Laboratory data

## Sb2O3 (orthorhombic, 298 K)
Lab-measured results
formation enthalpy: -166.97 kcal/mol